composition, source, core-level binding energy [eV]
"Ba0.9Ca0.1Mn0.7Cu0.3O3 (Mn 2p3/2, deconvoluted Mn(IV) component, nominal composition, for Mn)", measured, 642.4